Measured properties

| compound | superconducting temperature [K], lab-measured |
|---|---|
| V0.548Ru0.452 (polycrystal, CsCl type, approximate value) | 4 |
| H0.04Ta0.96 (cubic bcc) | 3.6 |